Experimental results

LuOBr (P4/nmm, PbFCl type, for Lu-O) | experimental | bond length 2.3 Å
Np(NpO2)2(SeO3)3 (Np(1) neptunyl bond, for Np-O) | experimental | bond length 1.9 Å
MoS3 (amorphous, within chains, approximate, for Mo-S) | experimental | bond length 2.4 Å
RbUO2(NO3)3 (mean of 14 distances, for Rb-O) | experimental | bond length 3.2 Å